| formula | density [kg/m³], measured |
|---|---|
| FeS (α) | 4700 |
| TaB (Cmcm, CrB type) | 14190 |
| Lu (298 K) | 9840 |
| Ag2S (298 K) | 7317 |
| Na3KAl4Si4O16 (nepheline) | 2620 |
| BaSO4 (Pnma, barite) | 4490 |
| Mg (approximate, rounded value) | 1700 |
| Re (P63/mmc, hcp) | 21200 |
| Al2O3 (ceramic, 99.8% alumina) | 3970 |
| Ir (Fm-3m, fcc) | 22650 |
| ZnS (298 K) | 3980 |
| Ca2Al0.72Fe1.28O5 (Ima2, orthorhombic) | 3812 |